{"formula": "OsF6", "source": "lab-measured", "Curie-Weiss temperature [K]": -66}
{"formula": "MnSi (P213, B20, fit above ordering temperature, below 300 K)", "source": "lab-measured", "Curie-Weiss temperature [K]": 30}
{"formula": "TlMnCl3 (powder, fit above 160 K)", "source": "lab-measured", "Curie-Weiss temperature [K]": -231}
{"formula": "KMnF3 (Curie-Weiss fit above 200 K)", "source": "lab-measured", "Curie-Weiss temperature [K]": -158}
{"formula": "Pr2(SO4)3(H2O)8 (fit above 140 K)", "source": "lab-measured", "Curie-Weiss temperature [K]": -33}
{"formula": "V3O5", "source": "lab-measured", "Curie-Weiss temperature [K]": -97}
{"formula": "Ho6Mn23", "source": "lab-measured", "Curie-Weiss temperature [K]": -5}
{"formula": "GdAl1.55Ni0.45", "source": "lab-measured", "Curie-Weiss temperature [K]": 58}